Laboratory data

- NpO2 (apparent moment at room temperature, for Np, 298 K): effective paramagnetic moment (lab-measured) 3 μB
- Gd2O3 (for Gd, 298 K): effective paramagnetic moment (lab-measured) 7.9 μB